Reported measurements

Ba3Mn2Fe24O41 (Z-type hexagonal ferrite) | experimental | density 5.33 g/cm³
K2NaAlF6 (elpasolite, given as specific gravity) | experimental | density 2.99 g/cm³
KAlSi3O8 (sanidine, at STP) | experimental | density 2.57 g/cm³
ZnO (theoretical density) | experimental | density 5.66 g/cm³
PuNi2 (Fd-3m, Cu2Mg type) | experimental | density 13.1 g/cm³
B4C (ceramic, hot pressed, 298 K) | experimental | density 2.51 g/cm³
Na2CrO4(H2O)10 (monoclinic) | experimental | density 1.483 g/cm³
Bi2Te2Se (kawazulite, calculated from X-ray cell) | experimental | density 8.08 g/cm³
KBrO3 (R3m, trigonal) | experimental | density 3.25 g/cm³
Mn9(AsO3)(AsO4)2(OH)9(H2O)2 (Pnma, synadelphite, measured specific gravity) | experimental | density 3.57 g/cm³
Gd(BrO3)3(H2O)9 (hexagonal) | experimental | density 2.892 g/cm³
CsFe(SO4)2(H2O)12 | experimental | density 2.065 g/cm³